Reported measurements

K0.8Na0.2Ba2Nb5O15 (along c, 298 K) by measurement -> static permittivity 55
Ca(Sm0.5Ta0.5)O3 (ceramic, perovskite, microwave frequency) by measurement -> static permittivity 26
LaGaO3 by measurement -> static permittivity 27
LaAlO3 (pseudo-cubic, at 6.1 GHz, pseudo-cubic axes, along [100], 298 K) by measurement -> static permittivity 24